## Sn (for Cu, along c, 443 K)
Measured results
diffusion coefficient: 1.06e-05 cm²/s